[experimental] ZnSiO3 (monoclinic pyroxene (clinopyroxene)): monoclinic angle β = 111 °
[experimental] ICl (α): monoclinic angle β = 120 °
[experimental] Fe3(AsO4)2(H2O)8 (parasymplesite): monoclinic angle β = 104 °
[experimental] KAlP2O7 (monoclinic): monoclinic angle β = 107 °
[experimental] Al(OH)3 (hydrargillite (gibbsite)): monoclinic angle β = 85 °
[experimental] RbAlGe3O8 (high sanidine, 298 K): monoclinic angle β = 117 °
[experimental] RbAuCl4: monoclinic angle β = 120 °
[experimental] YbCl3 (AlCl3 type, 298 K): monoclinic angle β = 110 °